Measured properties

As measured, SiC (4H, in basal plane, along M-Γ) is found to have an electron mass of 0.58 m_e.
As measured, InP (F-43m, zincblende, conductivity, 300 K) is found to have an electron mass of 0.073 m_e.
AgBr (Fm-3m, NaCl type) was studied experimentally, and its electron mass equals 0.22 m_e.
Cd3As2 (amorphous, film, 6.5e+18 carriers per cm³, cyclotron mass, low temperature) was studied experimentally, and its electron mass equals 0.095 m_e.
AlAs (film, X-point minimum, n-type, transverse) was studied experimentally, and its electron mass equals 0.25 m_e.
As measured, PbTe0.997I0.003 (Fm-3m, rock-salt, density-of-states, n-type, iodine-doped, 298 K) is found to have an electron mass of 0.34 m_e.
HgSe (2.4e+18 carriers per cm³, n-type, at the Fermi level of a degenerate sample) was studied experimentally, and its electron mass equals 0.045 m_e.
As measured, HgSe (F-43m, zincblende) is found to have an electron mass of 0.05 m_e.
ZnSiP2 was studied experimentally, and its electron mass equals 0.11 m_e.
As measured, GaN (P63mc, wurtzite, Gamma valley, reported isotropic) is found to have an electron mass of 0.2 m_e.
PbSe (transverse, 0 K) was studied experimentally, and its electron mass equals 0.04 m_e.
As measured, CdS (P63mc, wurtzite, along c) is found to have an electron mass of 0.205 m_e.